Reported measurements

formula & method & effective paramagnetic moment [μB] \\
\hline
Ce3PdIn11 (P4/mmm, B = 1 T, for Ce) & experiment & 2.4 \\